Values from experiment

compound & method & electron affinity [eV] \\
\hline
SrBi2Ta2O9 (film) & experiment & 3.4 \\
InP (F-43m, zincblende) & experiment & 4.37 \\
Xe (film, solid, average over films on clean and precovered Ag(110)) & experiment & 0.4 \\
SiO2 (amorphous, approximate value, 300 K) & experiment & 0.9 \\
CuInSe2 (I-42d, chalcopyrite) & experiment & 4.7 \\
CuSbS2 (measured ionisation energy minus 300 K indirect gap) & experiment & 3.43 \\
GaP & experiment & 3.7 \\
GaAs (cubic) & experiment & 4.07 \\
Cs2O & experiment & 0.6 \\
C (diamond, 298 K) & experiment & 0.9 \\
Cs2Te & experiment & 0.5 \\
SiO2 (amorphous, film, thermally grown oxide) & experiment & 0.95 \\
SiC (F-43m, 3C) & experiment & 4 \\
Si (p-type, 200 nm wires) & experiment & 4.05 \\
ZnO (hole-blocking layer, quoted as LUMO level) & experiment & 4.3 \\
ZnO (quoted as conduction band energy) & experiment & 4.3 \\
ZnS & experiment & 3.4 \\
Si (Fd-3m, diamond, 300 K) & experiment & 4.15 \\
Xe (film, solid, 40 K) & experiment & 0.46 \\
GaAs (n-type, net donors 1e16 cm-3) & experiment & 4.06 \\